Experimental results

composition	elastic constant C11 (lab-measured) [GPa]
Al2O3 (R-3c, sapphire)	497.5
Cu0.9583Si0.0417	167.8
Ce (Fm-3m, γ (fcc))	26
KCl (293 K)	39.8